Reported measurements

- Pd77.5Cu6Si16.5 (amorphous): bulk modulus (lab-measured) 167 GPa
- MgSiO3 (perovskite, from high-pressure experiments): bulk modulus (lab-measured) 266 GPa
- CaFeSi2O6 (hedenbergite, adiabatic): bulk modulus (lab-measured) 118 GPa
- ZnS (F-43m, sphalerite): bulk modulus (lab-measured) 76 GPa
- C (Fd-3m, diamond, low-temperature limit): bulk modulus (lab-measured) 442 GPa
- Ge: bulk modulus (lab-measured) 71 GPa
- (NH4)H2PO4 (tetragonal, Reuss value from single-crystal elastic constants, 293 K): bulk modulus (lab-measured) 25 GPa
- Ge: bulk modulus (lab-measured) 79 GPa